Q: What melting point has been measured for Hf (Im-3m, beta, bcc (A2))?
A: 2500 K.

Q: What melting point has been measured for NiCl2 (sublimes at 1 atm below this temperature)?
A: 1303 K.

Task: give the experimental result for SiI3Cl.
Answer: melting point 276 K

Q: What melting point has been measured for Nb3Sn (Pm-3n, A15)?
A: 2400 K.

Task: give the experimental result for LaF3 (trigonal).
Answer: melting point 1766 K

Q: What melting point has been measured for BiB3O6 (C2)?
A: 999 K.

Q: What melting point has been measured for Se (P3121, trigonal (metallic, gray))?
A: 494 K.

Task: give the experimental result for Ac.
Answer: melting point 1370 K